As measured, NiBr2 (R-3m, CdCl2 type) is found to have a unit cell of a = 3.715 Å.
As measured, Fe2P (P-62m, Fe2P type) is found to have a unit cell of a = 5.865 Å, c = 3.456 Å.
(NH4)2PtCl6 (Fm-3m, I1_1 cubic) was studied experimentally, and its unit cell equals a = 9.834 Å.
As measured, Na2SrSiS4 (trigonal) is found to have a unit cell of a = 23.486 Å, c = 6.876 Å.